- SiO2 (amorphous, fused silica): Young's modulus (measured) 71.7 GPa
- ZrO2 (298 K): Young's modulus (measured) 241 GPa
- SiC (ceramic): Young's modulus (measured) 500 GPa
- Al (soft, averaged value): Young's modulus (measured) 67 GPa
- CdTe: Young's modulus (measured) 37.3 GPa
- Pt (polycrystal, annealed at 700 °C, 293 K): Young's modulus (measured) 169 GPa
- Al2O3 (R-3c, sapphire, along 60 deg to c): Young's modulus (measured) 345 GPa
- Fe (293 K): Young's modulus (measured) 215.75 GPa
- Si ((111) cleavage): Young's modulus (measured) 170 GPa
- Cd (polycrystal, annealed, 298 K): Young's modulus (measured) 52.1 GPa
- Ni (polycrystal, 99.5% commercial purity): Young's modulus (measured) 207 GPa
- SiC (ceramic, sintered, bulk density 3.10 g/cm3): Young's modulus (measured) 400 GPa